Measured properties

- Li2CO3 (1s, for Li): core-level binding energy (experimental) 55.2 eV
- Sn (4s, for Sn): core-level binding energy (experimental) 137 eV
- Po (4d3/2, for Po): core-level binding energy (experimental) 500 eV
- Na2S2O3 (1s, for Na): core-level binding energy (experimental) 1071.4 eV
- InSe (3d5/2, for In): core-level binding energy (experimental) 445 eV
- K2SnF6 (3d5/2, C 1s read at 286.7 eV, for Sn): core-level binding energy (experimental) 487.8 eV
- CaTiO3 (2p3/2, for Ti): core-level binding energy (experimental) 458.6 eV
- SnF2 (3d3/2, C 1s read at 285.8 eV, for Sn): core-level binding energy (experimental) 495.7 eV